Experimental results

Measurements on V0.93Fe0.07O2 (from Cp at 50-100 K using Debye function tables, calorimetric, 50 to 100 K) yield a Debye temperature of 820 K.
By experiment, one obtains for LiTaO3 (R3c, tantalum-rich crystal, calorimetric, 4 to 10 K) a Debye temperature of 487 K.
Measurements on Pb (from specific heat near T = half the Debye temperature, calorimetric) yield a Debye temperature of 85 K.
Measurements on Ne (solid, fitted where Cv is about half the Dulong-Petit value, calorimetric) yield a Debye temperature of 63 K.
Measurements on NaCl (low-temperature T^3 law, calorimetric) yield a Debye temperature of 321 K.
By experiment, one obtains for Cr (from low-temperature T^3 heat capacity, calorimetric) a Debye temperature of 585 K.
By experiment, one obtains for TiC0.43 a Debye temperature of 840 K.
Measurements on VB2 (low temperature, acoustic modes only convention, calorimetric) yield a Debye temperature of 693 K.
Measurements on C (Fd-3m, diamond) yield a Debye temperature of 2220 K.
Measurements on Rb (Im-3m, bcc, calorimetric) yield a Debye temperature of 61 K.
Measurements on Hf11Nb22Ta23Ti11V22Zr11 (Im-3m, calorimetric) yield a Debye temperature of 236 K.
Measurements on Ar (solid, Debye fit to heat capacity where Cv is about half the Dulong-Petit value, calorimetric) yield a Debye temperature of 85 K.
Measurements on YBa2Cu4O8 (Y-124, calorimetric) yield a Debye temperature of 350 K.
By experiment, one obtains for Mg2Si0.8Sn0.2 (polycrystal, Sb-doped; from T3 term counting one oscillator per formula unit, calorimetric) a Debye temperature of 294 K.
By experiment, one obtains for Sn (I41/amd, white, fitted where Cv is about half the Dulong-Petit value, calorimetric) a Debye temperature of 170 K.
Measurements on Ce (Fm-3m, γ, fcc) yield a Debye temperature of 138 K.
Measurements on UO2 (Fm-3m, ceramic, fluorite, corrected to full density, elastic, 300 K) yield a Debye temperature of 384 K.
By experiment, one obtains for Ce (limit T to 0 K, calorimetric) a Debye temperature of 179 K.
By experiment, one obtains for KBr (fit to heat capacity over a wide temperature range, pre-1926 data, calorimetric) a Debye temperature of 177 K.
Measurements on Pd (Debye fit to heat capacity where Cv is about half the Dulong-Petit value, calorimetric) yield a Debye temperature of 275 K.
By experiment, one obtains for H2 (solid, ortho-hydrogen, limit T to 0 K, calorimetric) a Debye temperature of 114 K.
Measurements on Al72.6Re17.4Si10 (1/1 approximant) yield a Debye temperature of 482 K.
Measurements on As (at T about half the Debye temperature, calorimetric) yield a Debye temperature of 275 K.
By experiment, one obtains for CuGaTe2 (extrapolated to 0 K) a Debye temperature of 226 K.
By experiment, one obtains for Fe (calorimetric) a Debye temperature of 465 K.
Measurements on Tl (low-temperature limit, calorimetric, 0 K) yield a Debye temperature of 79 K.
Measurements on Ca0.07Ba0.23Co3.95Ni0.05Sb12 (Im-3, polycrystal, skutterudite, 96% dense, elastic, 298 K) yield a Debye temperature of 311 K.
By experiment, one obtains for CsBr a Debye temperature of 149 K.
By experiment, one obtains for Zn (fit over the temperature range, calorimetric, 33 to 673 K) a Debye temperature of 235 K.
Measurements on Cu (from elastic constants extrapolated to 0 K, elastic, 0 K) yield a Debye temperature of 344 K.
Measurements on Ni (fcc, mean value) yield a Debye temperature of 375 K.
By experiment, one obtains for Bi (mostly from very low temperature heat capacity, calorimetric) a Debye temperature of 119 K.